Experimental results

Li2Cs2B2P4O15 (triclinic, congruent) | lab-measured | melting point 736 °C
CsCu2I3 | lab-measured | melting point 371 °C